Laboratory data

- XeF2SbF5: melting point (measured) 161 °C